Values from experiment

formula, source, extinction coefficient
"Ge (film, at 632.8 nm, evaporated)", experimental, 0.85
"Cu (film, at 10250 nm, evaporated copper)", experimental, 61
InAs (at 590.4 nm), experimental, 0.71
Au (at 8000 nm), experimental, 57